As measured, Ni (fcc, first cubic anisotropy constant, 4.2 K) is found to have a magnetic anisotropy constant of -0.12 MJ/m³.
Co81Cr19 (P63/mmc, film, hcp, 100 nm thick film, 298 K) was studied experimentally, and its magnetic anisotropy constant equals 0.13 MJ/m³.
As measured, Co (P63/mmc, hcp, uniaxial Ku) is found to have a magnetic anisotropy constant of 0.5 MJ/m³.
MnFe2O4 (spinel, 77 K) was studied experimentally, and its magnetic anisotropy constant equals -0.019 MJ/m³.
As measured, Fe0.65Co0.35 (Im-3m, bcc, 298 K) is found to have a magnetic anisotropy constant of 0.018 MJ/m³.
MnFe2O4 (spinel) was studied experimentally, and its magnetic anisotropy constant equals -0.0041 MJ/m³.
As measured, Co5Y (P6/mmm, CaCu5 type, approximate) is found to have a magnetic anisotropy constant of 5.5 MJ/m³.
As measured, Zn0.3Fe2.7O4 (295 K) is found to have a magnetic anisotropy constant of -0.005 MJ/m³.
As measured, Fe (whiskers, 273 K) is found to have a magnetic anisotropy constant of 0.048 MJ/m³.
As measured, Fe (bcc) is found to have a magnetic anisotropy constant of 0.044 MJ/m³.
Fe0.879Si0.121 (6.5 wt% Si) was studied experimentally, and its magnetic anisotropy constant equals 0.02 MJ/m³.
As measured, MgFe2O4 (spinel, K1, 298 K) is found to have a magnetic anisotropy constant of -0.004 MJ/m³.